[measured] KCa2Sr0.5Nb3Ti0.5O11.5: unit cell = a = 3.863 Å, b = 3.878 Å, c = 37.39 Å